Laboratory data

- YZn (Pm-3m, B2): superconducting temperature (experimental) 0.33 K
- Bi1.9Pb0.1Sr2Ca2Cu3O10 (ceramic, 2223, zero resistance, nominal composition, minor 2212 and 2201 phases): superconducting temperature (experimental) 98 K